Reported measurements

La (3d3/2, for La) by measurement -> core-level binding energy 852.9 eV
CoO (powder, cubic, O 1s, lowest-energy fitted component, assigned to lattice O2-, for O) by measurement -> core-level binding energy 529.25 eV
SmF3 (3d5/2, for Sm) by measurement -> core-level binding energy 1086.6 eV
Ta2O5 (film, 4f7/2, in passive film on Ni superalloy, for Ta) by measurement -> core-level binding energy 26 eV
LiNi0.5Mn1.5O4 (powder, disordered spinel, 2p3/2, Mn3+ component, made at 800 C, for Mn) by measurement -> core-level binding energy 642.1 eV
NiO (1s, for O) by measurement -> core-level binding energy 529.5 eV
Ga2O3 (3d, for Ga) by measurement -> core-level binding energy 19.7 eV
Si (2p, for Si) by measurement -> core-level binding energy 99.2 eV
Zr2CoH2 (2p3/2, relative to Fermi level, for Co) by measurement -> core-level binding energy 778.8 eV
Mo (3d3/2, for Mo) by measurement -> core-level binding energy 231.1 eV
CuO (film, 2p1/2, C 1s at 284.8 eV, for Cu) by measurement -> core-level binding energy 953.6 eV
Si2N2O (powder, 1s, for O) by measurement -> core-level binding energy 532 eV
Ru (3p3/2, for Ru) by measurement -> core-level binding energy 461.3 eV
Co (film, 2p3/2, ultrathin layer at oxide interface, C 1s at 284.6 eV, for Co) by measurement -> core-level binding energy 777.9 eV
Rb (4p1/2, for Rb) by measurement -> core-level binding energy 15 eV
CuCl2 (2p, referenced to C 1s at 285.6 eV, for Cl) by measurement -> core-level binding energy 199.4 eV